Measured properties

- Fe2SiO4 (isothermal): pressure derivative of the bulk modulus (lab-measured) 5.97
- NaCl (Fm-3m, rock salt, adiabatic modulus, isothermal pressure derivative, 298 K): pressure derivative of the bulk modulus (lab-measured) 5.38